In the laboratory, Li3TaO4 (β (low-temperature)) shows a monoclinic angle β of 117 °.